[measured] Zn (in the basal plane, 270 K): linear thermal expansion coefficient = 12.3 10⁻⁶/K
[measured] SiC (hexagonal): linear thermal expansion coefficient = 4.63 10⁻⁶/K